Experimental results

[lab-measured] Fe0.9901Cr0.0099 (14C tracer, for C, 773 to 1073 K): diffusion prefactor D0 = 16.4 cm²/s
[lab-measured] Fe (α, ferromagnetic range, for Fe): diffusion prefactor D0 = 2 cm²/s
[lab-measured] Co2SiO4 (for O): diffusion prefactor D0 = 85 cm²/s
[lab-measured] AuCu3 (polycrystal, for Co, 923 to 1173 K): diffusion prefactor D0 = 0.042 cm²/s
[lab-measured] Ni (Fm-3m, fcc, for Si, 1373 to 1573 K): diffusion prefactor D0 = 1.5 cm²/s
[lab-measured] Fe0.873Cr0.127 (polycrystal, α, paramagnetic, for Fe): diffusion prefactor D0 = 2.9 cm²/s
[lab-measured] Ag (fcc, for Ag): diffusion prefactor D0 = 0.4 cm²/s
[lab-measured] UO2.063 (for O, 590 to 873 K): diffusion prefactor D0 = 0.00206 cm²/s